formula & method & bond length [Å] \\
\hline
HBO2 (orthorhombic α, for B-O) & experiment & 1.37 \\
Co2SiO4 (Pnma, olivine, mean over the tetrahedron, for Si-O) & experiment & 1.636 \\
KH2AsO4 (hydrogen-bond donor-acceptor distance, for O-O) & experiment & 2.54 \\
NbSe3 (shortest Se-Se pair, in trigonal prismatic chain, for Se-Se) & experiment & 2.37 \\
Sr2GeS4 (P21/m, monoclinic, to S(3), two bonds, for Ge-S) & experiment & 2.193 \\
CuFeS2 (chalcopyrite, four equal bonds, for Cu-S) & experiment & 2.32 \\
KCl (cation-anion distance, half the cubic cell edge, for K-Cl) & experiment & 3.14 \\
N2H6SO4 (P212121, N(2)-H(6), uncorrected for riding motion, for N-H) & experiment & 0.952 \\
BiBr3 (α, mean of three short bonds, for Bi-Br) & experiment & 2.66 \\
(NH4)2CuCl4 (shortest bond of Jahn-Teller distorted octahedron, for Cu-Cl) & experiment & 2.3 \\
NdFeO3 (Fe-O(1) bond, for Fe-O) & experiment & 2.0106 \\
SiO2 (cristobalite, mean Si-O distance in the silicate tetrahedra, for Si-O) & experiment & 1.605 \\
BaFe12O19 (M-type hexaferrite, Fe 12k site to O2, for Fe-O) & experiment & 2.092 \\
As (metallic, for As-As) & experiment & 2.52 \\
W (β, cubic, for W-W) & experiment & 2.52 \\
Zr3Al2 (for Al-Al) & experiment & 2.7 \\
PuAl4 (Imma, UAl4 type, orthorhombic, for Pu-Al) & experiment & 3.01 \\
Sb (rhombohedral, for Sb-Sb, 298 K) & experiment & 2.91 \\
AuI (P42/ncm, tetragonal, for Au-I) & experiment & 2.62 \\
CuNCS (β, for Cu-N) & experiment & 1.92 \\
Fe75P25 (amorphous, mean pair distance in metallic glass, for Fe-Fe) & experiment & 2.61 \\
GaPO4 (C2221, powder, low-cristobalite, average, for Ga-O, 298 K) & experiment & 1.85 \\
LiF (cation-anion distance, half the cubic cell edge, for Li-F) & experiment & 2.01 \\
Nb3Ga (Pm-3n, A15, for Nb-Nb) & experiment & 2.582 \\